Values from experiment

Task: give the experimental result for Pd.
Answer: longitudinal speed of sound 4.57 km/s